Measured properties

[measured] CaLi0.3Nb0.6Ti0.1O3 (ceramic, microwave, oxygen-deficient (O3-delta)): static permittivity = 35
[measured] BaTiO3 (tetragonal, constant stress, poled multidomain, 90° domain size 22 um, along [111], 298 K): static permittivity = 2008
[measured] GaAs (F-43m, zincblende, at 70 GHz, 600 K): static permittivity = 13.45
[measured] AgInSe2 (I-42d, chalcopyrite, along c): static permittivity = 10.73
[measured] Co(NH4)2(SO4)2(H2O)6 (second principal value, monoclinic crystal): static permittivity = 5.78
[measured] Si (low frequency, 298 K): static permittivity = 11
[measured] RbBr (Fm-3m, NaCl structure, 298 K): static permittivity = 4.88
[measured] Y2O3 (film, at 500 kHz, 55-88 nm film grown by ALD): static permittivity = 10
[measured] BN (ceramic, at 1 MHz): static permittivity = 4.1
[measured] AlO(OH) (diaspore, radio frequencies, natural mineral, along b): static permittivity = 8.38
[measured] SrSO4 (celestine, along b): static permittivity = 18.5
[measured] Zn0.9Mg0.1TiO3 (ceramic, with 4 wt% Bi2O3 + 1 wt% V2O5 sintering additives, sintered at 850 C, at 6-10 GHz, 298 K): static permittivity = 26.85
[measured] Al2O3 (ceramic, 99.6% pure, 3.88 g/cm3, at 1 kHz): static permittivity = 9.9
[measured] Pb(Mg0.2367Nb0.4733Ti0.29)O3 (ceramic, doped with 2.5% Sm, eps33): static permittivity = 13000
[measured] Al2O3 (ceramic, at 1 MHz, 1% porosity, 293 K): static permittivity = 10.8
[measured] TiO2 (low audio frequency, representative value, 298 K): static permittivity = 100